[measured] Al0.92Ga0.08As (indirect gap, photoluminescence): pressure slope of the gap = -15 meV/GPa
[measured] TlInSe1.5S0.5 (TlSe type, indirect gap, optical absorption): pressure slope of the gap = -130 meV/GPa
[measured] CdTe (F-43m, sphalerite): pressure slope of the gap = 79 meV/GPa
[measured] InP (F-43m, zincblende, direct gap, n-type, linear coefficient of quadratic fit, photoluminescence, 20 K): pressure slope of the gap = 75 meV/GPa
[measured] Al0.28Ga0.72As (direct gap): pressure slope of the gap = 99 meV/GPa
[measured] Cd0.75Mn0.25Se (P63mc, wurtzite, linear coefficient at zero pressure of quadratic fit, 0-2 GPa, absorption edge in DAC, 298 K): pressure slope of the gap = 44 meV/GPa
[measured] GaAs (300 K): pressure slope of the gap = 117 meV/GPa
[measured] As2Se3 (amorphous, shift of optical absorption edge, optical absorption, 274 K): pressure slope of the gap = -80 meV/GPa
[measured] KBr (Fm-3m, NaCl structure, from exciton energy shift): pressure slope of the gap = 180 meV/GPa
[measured] Si (indirect, Gamma-X): pressure slope of the gap = -15 meV/GPa
[measured] InAs (gap at the Γ point): pressure slope of the gap = 100 meV/GPa
[measured] GaSe (indirect, optical absorption threshold): pressure slope of the gap = -65 meV/GPa